Experiment gives HfAl (Cmcm, powder, Bf type, X-ray density from cell) a density of 9.07 g/cm³.
Experiment gives KAl3(OH)6(SO4)2 (alunite, 298 K) a density of 2.822 g/cm³.
Experiments find that Mg5(OH)2(H2O)4Si8O20(H2O)4 (C2/m, palygorskite) has a density of 2.2 g/cm³.
Experiments find that HfB (orthorhombic) has a density of 12.19 g/cm³.
Experiments find that YAlO3 (Ce-doped) has a density of 5.37 g/cm³.
Experiments find that CaF2 (Fm-3m, fluorite, specific gravity of mineral) has a density of 3.2 g/cm³.
Experiments find that HgO (Pnma, montroydite (orthorhombic), 277 K) has a density of 11.1 g/cm³.
Experiment gives Fe0.879Si0.121 (polycrystal, Fe-6.5 wt% Si, rapidly quenched ribbon) a density of 7.48 g/cm³.